By experiment, one obtains for TaC0.821 (298 K) a formation enthalpy of -121.5 kJ/mol.

Measurements on CrN yield a formation enthalpy of -123.4 kJ/mol.

By experiment, one obtains for CaF2 (Fm-3m, fluorite, 298 K) a formation enthalpy of -1215 kJ/mol.

Measurements on CeB6 (298 K) yield a formation enthalpy of -351.46 kJ/mol.

Measurements on KrF2 (solid, 298 K) yield a formation enthalpy of 18.8 kJ/mol.

By experiment, one obtains for MgSO4(H2O) (kieserite, 298 K) a formation enthalpy of -1602.1 kJ/mol.

Measurements on Tl2CO3 (298 K) yield a formation enthalpy of -700 kJ/mol.

By experiment, one obtains for NH2OH (solid, 298 K) a formation enthalpy of -107 kJ/mol.

By experiment, one obtains for NaF (standard enthalpy) a formation enthalpy of -569 kJ/mol.

By experiment, one obtains for CaF2 (298 K) a formation enthalpy of -1211 kJ/mol.

By experiment, one obtains for Ag2Te a formation enthalpy of -37.24 kJ/mol.

By experiment, one obtains for PbO2 (P42/mnm, rutile) a formation enthalpy of -277.6 kJ/mol.

Measurements on AgCl (298 K) yield a formation enthalpy of -126.3 kJ/mol.

By experiment, one obtains for W5Si3 (I4/mcm, W5Si3-type, D8m, 298 K) a formation enthalpy of -125 kJ/mol.

Measurements on CuO (298 K) yield a formation enthalpy of -156 kJ/mol.

Measurements on Al2O3 (corundum, 298 K) yield a formation enthalpy of -1675 kJ/mol.

Measurements on KMg3AlSi3O10F2 (fluorphlogopite, 298 K) yield a formation enthalpy of -6419.5 kJ/mol.

Measurements on KI (298 K) yield a formation enthalpy of -327.65 kJ/mol.

Measurements on NaCa2Mg4Al3Si6O22(OH)2 (C2/m, pargasite, 298 K) yield a formation enthalpy of -12720 kJ/mol.

By experiment, one obtains for AlCl3 (298 K) a formation enthalpy of -704 kJ/mol.

Measurements on Zn3(PO4)2(H2O)4 (parahopeite, 298 K) yield a formation enthalpy of -4077.8 kJ/mol.

Measurements on CdSO4 (298 K) yield a formation enthalpy of -935 kJ/mol.

Measurements on AgF (298 K) yield a formation enthalpy of -202.92 kJ/mol.

By experiment, one obtains for C8Cs (from graphite and excess metal) a formation enthalpy of -84.5 kJ/mol.